## LiBH4 (Pnma, orthorhombic, 298 K)
Lab-measured results
formation enthalpy: -184.7 kJ/mol

## V5Si3
Lab-measured results
formation enthalpy: -395 kJ/mol

## Na2UO4 (α, recommended average of five determinations, 298 K)
Lab-measured results
formation enthalpy: -1897.7 kJ/mol

## Ag2CrO4 (298 K)
Lab-measured results
formation enthalpy: -712.1 kJ/mol

## FeOOH (orthorhombic, 298 K)
Lab-measured results
formation enthalpy: -558.1 kJ/mol

## TeCl4 (298 K)
Lab-measured results
formation enthalpy: -323.84 kJ/mol

## SeCl4 (298 K)
Lab-measured results
formation enthalpy: -188.7 kJ/mol

## Al2O3 (R-3c, corundum)
Lab-measured results
formation enthalpy: -1675 kJ/mol

## WO2 (298 K)
Lab-measured results
formation enthalpy: -563 kJ/mol

## Cr3Si (298 K)
Lab-measured results
formation enthalpy: -140 kJ/mol

## Na2S2O3(H2O)5 (298 K)
Lab-measured results
formation enthalpy: -2607.9 kJ/mol

## Sn(OH)2 (298 K)
Lab-measured results
formation enthalpy: -561.1 kJ/mol

## Fe0.95O (wüstite, 298 K)
Lab-measured results
formation enthalpy: -266.3 kJ/mol

## Na3PO4 (298 K)
Lab-measured results
formation enthalpy: -1920 kJ/mol

## Mg(NO3)2(H2O)2
Lab-measured results
formation enthalpy: -1409 kJ/mol

## CaSe (298 K)
Lab-measured results
formation enthalpy: -368.2 kJ/mol

## KIO2F2 (298 K)
Lab-measured results
formation enthalpy: -876.6 kJ/mol

## Ba(ClO4)2 (298 K)
Lab-measured results
formation enthalpy: -806.7 kJ/mol

## VN (Fm-3m, NaCl type, 298 K)
Lab-measured results
formation enthalpy: -217 kJ/mol

## Be(OH)2 (β, 298 K)
Lab-measured results
formation enthalpy: -902.5 kJ/mol

## GeBi2Te4
Lab-measured results
formation enthalpy: -114 kJ/mol

## V2O5
Lab-measured results
formation enthalpy: -1550 kJ/mol

## NaTe3
Lab-measured results
formation enthalpy: -210.6 kJ/mol

## OsO4 (monoclinic, 298 K)
Lab-measured results
formation enthalpy: -391 kJ/mol